Experiments find that BaFe12O19 (M-type, magnetoplumbite, K1, uniaxial along c axis) has a magnetic anisotropy constant of 0.32 MJ/m³. Experiments find that Co has a magnetic anisotropy constant of 0.4 MJ/m³. Experiments find that BaCo2Fe16O27 (K1, hexagonal ferrite, 298 K) has a magnetic anisotropy constant of -0.19 MJ/m³. Experiments find that Mn1.11Al0.89 (τ, tetragonal, metastable phase, 72 wt% Mn, 77 K) has a magnetic anisotropy constant of 1.5 MJ/m³. Experiments find that NiFe2O4 (cubic ferrite, 293 K) has a magnetic anisotropy constant of -0.0062 MJ/m³. Experiment gives MnBi (hexagonal, 298 K) a magnetic anisotropy constant of 0.91 MJ/m³. Experiment gives FeNi (tetragonal CuAu-type, partially ordered regions, neutron-irradiated at 295 C in a field, deduced by domain analysis, along c) a magnetic anisotropy constant of 1.2 MJ/m³. Experiments find that Co (hexagonal, K1, 298 K) has a magnetic anisotropy constant of 0.53 MJ/m³. Experiments find that Fe3O4 (K1, 293 K) has a magnetic anisotropy constant of -0.012 MJ/m³. Experiment gives MnFe2O4 (Fd-3m, inverse spinel, 298 K) a magnetic anisotropy constant of -0.003 MJ/m³. Experiments find that Fe2O3 (P4132, γ (maghemite), 298 K) has a magnetic anisotropy constant of -0.005 MJ/m³. Experiments find that Y3Fe4.95Si0.05O12 (Ia-3d, garnet, 293 K) has a magnetic anisotropy constant of -0.00022 MJ/m³.